compound	magnetic order (experimental)
Gd5Si2Ge2 (orthorhombic low-temperature phase)	ferromagnetic
Gd21(Fe0.9Co0.1)79 (film)	ferrimagnetic